GaS is characterized by a band gap of 2.5 eV.

For KAgTeS₃, Eg = 2.4 eV.